Reported measurements

CuO (tenorite, 298.15 K) was studied experimentally, and its heat capacity equals 42.3 J/(mol K).
As measured, Si (298 K) is found to have a heat capacity of 20.71 J/(mol K).
As measured, Na2SO4 (273 K) is found to have a heat capacity of 120 J/(mol K).
As measured, U (298 K) is found to have a heat capacity of 28 J/(mol K).
Ta (298 K) was studied experimentally, and its heat capacity equals 25.36 J/(mol K).
As measured, KNO3 (Pnma, orthorhombic G0_2 type, 298 K) is found to have a heat capacity of 96.27 J/(mol K).
TaC0.81 (ordered, ordered carbon vacancies, 300 K) was studied experimentally, and its heat capacity equals 33.98 J/(mol K).
As measured, Ni (mean over range, 273 to 373 K) is found to have a heat capacity of 28.17 J/(mol K).
As measured, NaAlO2 (298 K) is found to have a heat capacity of 73.64 J/(mol K).
As measured, Al is found to have a heat capacity of 23.96 J/(mol K).
TaB (Cmcm, CrB type) was studied experimentally, and its heat capacity equals 47.34 J/(mol K).
As measured, AgCN (298 K) is found to have a heat capacity of 66.7 J/(mol K).